[measured] BN (hexagonal): density = 2.3 g/cm³
[measured] YH2 (Fm-3m, fluorite): density = 4.29 g/cm³
[measured] Ca0.8Si9.2Al2.8O1.2N14.8 (P31c, α'-sialon (α-Si3N4 type), observed density): density = 3.19 g/cm³
[measured] SrSe: density = 4.54 g/cm³
[measured] Ga2Te3 (solid at the melting point, 1063 K): density = 5.35 g/cm³
[measured] Na4MgSi2Se6 (monoclinic, from X-ray cell): density = 3.506 g/cm³
[measured] K5Sm(SO4)4 (298 K): density = 3.42 g/cm³
[measured] H2O (ice, 269 K): density = 0.917 g/cm³
[measured] Nd (Im-3m, β, bcc, 1156 K): density = 6.8 g/cm³
[measured] TmN (Fm-3m, NaCl type): density = 10.84 g/cm³
[measured] CaF2 (given as specific gravity, 298 K): density = 3.179 g/cm³
[measured] CuInTe2 (I-42d, chalcopyrite, 298 K): density = 6.02 g/cm³
[measured] AgTe (empressite, natural massive mineral): density = 7.51 g/cm³
[measured] Cu8GeSe6 (α, hexagonal, experimental density): density = 6.6 g/cm³
[measured] BiI3: density = 5.78 g/cm³
[measured] NaNO3 (nitratite): density = 2.27 g/cm³
[measured] Fe3(PO4)O3 (R3m, 298 K): density = 4.06 g/cm³
[measured] Fe (99.98% pure): density = 7.86 g/cm³
[measured] YB2 (P6/mmm, AlB2 type, calculated from lattice parameters): density = 5.05 g/cm³
[measured] V (cubic): density = 6.097 g/cm³
[measured] Al2SiO5 (kyanite): density = 3.62 g/cm³
[measured] La (hcp, 293 K): density = 6.19 g/cm³
[measured] BeSO4: density = 2.443 g/cm³
[measured] HfI4 (cubic, 298 K): density = 5.6 g/cm³
[measured] Zn (coarsely rounded value): density = 7 g/cm³
[measured] Cu (600 K): density = 8.8 g/cm³
[measured] Pb (chemical lead, typical value, 298 K): density = 11.34 g/cm³
[measured] AgCl0.391Br0.609: density = 6.143 g/cm³
[measured] NbP (β): density = 6.48 g/cm³
[measured] Cu (polycrystal, hard-drawn wire): density = 8.93 g/cm³
[measured] Cr (specific gravity at 60/60 F): density = 7.1 g/cm³
[measured] MnAl(PO4)(OH)2(H2O) (eosphorite, measured specific gravity): density = 3.06 g/cm³